{"formula": "Al (polycrystal, 99.992% pure, H111 sheet, 373 K)", "source": "experimental", "thermal conductivity [W/(m K)]": 239}
{"formula": "KCl (at 0 or 20 C)", "source": "experimental", "thermal conductivity [W/(m K)]": 7.11}